{"formula": "Ba2GeS4 (orthorhombic)", "source": "experimental", "unit cell": "a = 8.959 Å"}
{"formula": "ZnGa2Te4 (defect chalcopyrite or defect stannite, 298 K)", "source": "experimental", "unit cell": "a = 5.92 Å, c = 11.8 Å"}
{"formula": "AlCu4 (cubic P)", "source": "experimental", "unit cell": "a = 6.26 Å"}
{"formula": "BaCO3 (aragonite type (witherite), 299 K)", "source": "experimental", "unit cell": "a = 6.43 Å, b = 8.904 Å, c = 5.314 Å"}
{"formula": "BaBeF4 (α, barium sulphate type, prepared under anhydrous conditions)", "source": "experimental", "unit cell": "a = 8.87 Å, b = 5.3 Å, c = 7.02 Å"}
{"formula": "TaSe3 (monoclinic)", "source": "experimental", "unit cell": "a = 10.402 Å, b = 3.495 Å, c = 9.829 Å"}
{"formula": "Pb2(SO4)O (lanarkite)", "source": "experimental", "unit cell": "a = 13.76 Å, b = 5.69 Å, c = 7.08 Å"}
{"formula": "Li5GeP3 (CaF2 type)", "source": "experimental", "unit cell": "a = 5.891 Å"}
{"formula": "ZnEr6Ge2S14 (hexagonal)", "source": "experimental", "unit cell": "a = 9.606 Å, c = 5.808 Å"}
{"formula": "K2SO4 (arcanite)", "source": "experimental", "unit cell": "a = 5.743 Å, b = 10.028 Å, c = 7.439 Å"}
{"formula": "UFeO4 (orthorhombic)", "source": "experimental", "unit cell": "a = 4.88 Å, b = 11.93 Å, c = 5.11 Å"}
{"formula": "NiAsS (Pa-3, pyrite, As and S randomly distributed)", "source": "experimental", "unit cell": "a = 5.66 Å"}